Reported measurements

- CuInSe2 (film, singly ionized donor, n-type film, Cu/In = 0.84, for In on Cu antisite): defect level below the conduction band (experimental) 10 meV